Reported measurements

Experiment gives InAs (average effective mass) a hole mass of 0.33 m_e.